Rh3Y has no energy gap: it is a metal. Yttrium tetraboride has no energy gap: it is a metal.